Values from experiment

- Al2O3 (R-3c, α, approximate value, 298 K): Vickers hardness (measured) 18 GPa
- BN (ceramic, hexagonal): Vickers hardness (measured) 2 GPa
- Ti (P63/mmc, hcp, Meyer hardness, 1.08 HV): Vickers hardness (measured) 1.112 GPa
- CuAl (η, load-independent, from 0.5-49 N load series): Vickers hardness (measured) 6.18 GPa
- TaB2 (hexagonal): Vickers hardness (measured) 25 GPa
- AlN: Vickers hardness (measured) 18 GPa
- SiC (P63mc, 6H, approximate value, substrate in annealed joint): Vickers hardness (measured) 25 GPa
- Ti3AlC2 (MAX phase): Vickers hardness (measured) 4.9 GPa
- MgAl2O4 (Fd-3m, ceramic, spinel, HV10, transparent submicrometre-grained ceramic): Vickers hardness (measured) 14.5 GPa
- TiN (ceramic, 99.3% dense, grain size 150-200 nm): Vickers hardness (measured) 23 GPa
- Si ((100) face, load 0.05 N): Vickers hardness (measured) 9.89 GPa
- TiC0.59 (ceramic, disordered cubic, microhardness, quenched, before annealing): Vickers hardness (measured) 20.4 GPa